{"formula": "CaF2 (Fm-3m, at 396.81 nm, fluorite, in air)", "source": "measured", "refractive index": 1.4421}
{"formula": "CdTe (polycrystal, pressed infrared optical material)", "source": "measured", "refractive index": 2.7}
{"formula": "Eu (at 488 nm)", "source": "measured", "refractive index": 1.02}
{"formula": "ZnO (low-intensity index)", "source": "measured", "refractive index": 1.96}
{"formula": "SiO2 (at 546.1 nm, 300 K)", "source": "measured", "refractive index": 1.546}
{"formula": "Cd2MgCl6(H2O)12 (yellow light, greatest principal value)", "source": "measured", "refractive index": 1.5769}
{"formula": "KIO3 (at 589 nm, least principal value)", "source": "measured", "refractive index": 1.6959}
{"formula": "Al2SiO5 (at 589 nm, andalusite)", "source": "measured", "refractive index": 1.64}
{"formula": "Sr2SiO4 (at 486.1 nm, greatest principal value)", "source": "measured", "refractive index": 1.766}
{"formula": "GaAs (at 1500 nm)", "source": "measured", "refractive index": 3.38}
{"formula": "ZrO2 (film, at 550 nm, substrate 200 C, film not fully dense)", "source": "measured", "refractive index": 2.05}
{"formula": "Pb3(PO4)2 (at 687 nm, along c)", "source": "measured", "refractive index": 1.9232}
{"formula": "Ta2O5 (film, at 8000 nm, e-beam evaporated or sputtered)", "source": "measured", "refractive index": 1.95}
{"formula": "CaSO4 (Cmcm, at 589 nm, anhydrite, least principal value, 781 K)", "source": "measured", "refractive index": 1.5674}
{"formula": "Ca(UO2)2Si6O15(H2O)5 (P2/c, at 589 nm, haiweeite, Bad Gastein specimen, middle principal value)", "source": "measured", "refractive index": 1.58}
{"formula": "ZnO (at 598 nm, bulk reference value)", "source": "measured", "refractive index": 1.996}
{"formula": "Al2O3 (at 633 nm, sapphire)", "source": "measured", "refractive index": 1.76}
{"formula": "KAlSi2O6 (at 589 nm, leucite, tetragonal)", "source": "measured", "refractive index": 1.5095}
{"formula": "BaB2O4 (at 530 nm, β, in the basal plane)", "source": "measured", "refractive index": 1.6741}
{"formula": "SmF3 (at 589 nm, middle principal value)", "source": "measured", "refractive index": 1.594}
{"formula": "YAlO3 (least principal value)", "source": "measured", "refractive index": 1.923}
{"formula": "KNbO3 (at 1064 nm, least principal value)", "source": "measured", "refractive index": 2.114}
{"formula": "Ag3AsS3 (R3c, at 589 nm, proustite, in the basal plane)", "source": "measured", "refractive index": 3.088}
{"formula": "MgCO3(H2O)5 (at 589 nm, lansfordite, natural crystals from Atlin, middle principal value)", "source": "measured", "refractive index": 1.468}
{"formula": "FeO(OH) (Cmc21, at 589 nm, lepidocrocite, γ, least principal value)", "source": "measured", "refractive index": 1.94}
{"formula": "Pb3O4 (at 670.8 nm, in the basal plane)", "source": "measured", "refractive index": 2.4}
{"formula": "NaCl (rock salt)", "source": "measured", "refractive index": 1.52}
{"formula": "NaSiNdO4 (at 589 nm, along c)", "source": "measured", "refractive index": 1.861}
{"formula": "CaAl2O4 (at 589 nm, middle principal value)", "source": "measured", "refractive index": 1.655}
{"formula": "BaAl2O4(H2O)4 (at 589 nm, middle principal value)", "source": "measured", "refractive index": 1.628}
{"formula": "InP (film, at 700 nm)", "source": "measured", "refractive index": 3.4}
{"formula": "KH2PO4 (at 334.148 nm, along c, 298 K)", "source": "measured", "refractive index": 1.4895}